Values from experiment

| formula | bond length [Å], measured |
|---|---|
| CoAs3 (longer side of rectangular As4 group, for As-As) | 2.6 |
| HfO2 (monoclinic, bond IIb of HfO7 polyhedron, for Hf-O) | 2.2 |
| C (graphite, approximate, within a layer, for C-C, in the basal plane) | 1.4 |
| LiNi0.45Co0.15Mn0.4O2 (R-3m, 3b site, shared with some Ni, for Li-O) | 2.1 |